Si (neutral-vacancy term, intrinsic, for P) was studied experimentally, and its diffusion prefactor D0 equals 3.85 cm²/s.
CdS (for S, 1073 to 1173 K) was studied experimentally, and its diffusion prefactor D0 equals 0.016 cm²/s.
As measured, Si (intrinsic, for Si, 1128 to 1448 K) is found to have a diffusion prefactor D0 of 154 cm²/s.
As measured, Si (intrinsic coefficient, during oxidizing anneal, for B, 1273 to 1473 K) is found to have a diffusion prefactor D0 of 0.0322 cm²/s.
Fe (Fm-3m, polycrystal, γ, for Mn, 1193 to 1553 K) was studied experimentally, and its diffusion prefactor D0 equals 0.16 cm²/s.
As measured, Ti (polycrystal, beta, low-energy term of two-exponential fit, for Nb, 1273 to 1873 K) is found to have a diffusion prefactor D0 of 0.005 cm²/s.
SiO2 (amorphous, vitreous silica, IR Vitreosil, for O2, 1073 to 1323 K) was studied experimentally, and its diffusion prefactor D0 equals 0.00027 cm²/s.
Ca5(PO4)3Cl (chlorapatite, 3He, natural meteoritic sample, proton-bombarded, for He) was studied experimentally, and its diffusion prefactor D0 equals 0.064 cm²/s.
As measured, GaAs (intrinsic (undoped), self-diffusion, for Ga, 1073 to 1433 K) is found to have a diffusion prefactor D0 of 0.64 cm²/s.
KCl (for Eu, 700 to 820 K) was studied experimentally, and its diffusion prefactor D0 equals 0.064 cm²/s.
As measured, Al (for Al) is found to have a diffusion prefactor D0 of 1.3 cm²/s.
Si (interstitial solute, for Li) was studied experimentally, and its diffusion prefactor D0 equals 0.0022 cm²/s.
As measured, Fe (γ, for Nb, 1210 to 1604 K) is found to have a diffusion prefactor D0 of 0.83 cm²/s.
CdTe (self-diffusion, independent of Cd pressure, for Cd, 973 to 1273 K) was studied experimentally, and its diffusion prefactor D0 equals 1.26 cm²/s.
Co (Fm-3m, polycrystal, fcc, for Co, 1273 to 1573 K) was studied experimentally, and its diffusion prefactor D0 equals 0.2 cm²/s.
As measured, Ta (for Nb, 1194 to 2757 K) is found to have a diffusion prefactor D0 of 0.23 cm²/s.
As measured, GaSb (for Te, 673 to 923 K) is found to have a diffusion prefactor D0 of 0.00038 cm²/s.
As measured, Si (for Al, 1333 to 1513 K) is found to have a diffusion prefactor D0 of 8.69 cm²/s.
As measured, Pu (polycrystal, δ, for Co, 617 to 699 K) is found to have a diffusion prefactor D0 of 0.012 cm²/s.
Zr (P63/mmc, α (hcp), for C) was studied experimentally, and its diffusion prefactor D0 equals 0.002 cm²/s.
Fe (Im-3m, polycrystal, α, for Au, 1073 to 1173 K) was studied experimentally, and its diffusion prefactor D0 equals 31 cm²/s.
As measured, Cu2O (oxide layer during growth on copper, for Cu, 1073 to 1273 K) is found to have a diffusion prefactor D0 of 0.0358 cm²/s.
GaAs (2e+18 carriers per cm³, n-type, with Q = 1.9 eV, for Sn) was studied experimentally, and its diffusion prefactor D0 equals 9.43e-08 cm²/s.
U (γ, chemical diffusion, for H, 1073 to 1243 K) was studied experimentally, and its diffusion prefactor D0 equals 0.0015 cm²/s.